Reported measurements

According to lab measurements, Ge (irradiated p-type (Ga- or In-doped), in dark, stage I annealing tentatively assigned to singly positive vacancy, for Ge, 80 to 140 K) has a vacancy migration energy of 0.1 eV.
According to lab measurements, RbCl (undoped, from ionic conductivity analysis, for Cl) has a vacancy migration energy of 0.73 eV.
According to lab measurements, W (Im-3m, bcc, for W) has a vacancy migration energy of 1.9 eV.
According to lab measurements, Ag (fcc) has a vacancy migration energy of 0.64 eV.
According to lab measurements, Ge (p-type, Ga- or In-doped; annealing stage I assigned to single vacancy, 80 to 140 K) has a vacancy migration energy of 0.1 eV.
In the laboratory, NiO (cation vacancy activation energy, for Ni) shows a vacancy migration energy of 1.5 eV.
According to lab measurements, Au (single vacancy, high temperature) has a vacancy migration energy of 0.85 eV.
In the laboratory, LiF (for F) shows a vacancy migration energy of 1 eV.